In the laboratory, HfSe2 (P-3m1, CdI2 type) shows a unit cell of c = 6.143 Å.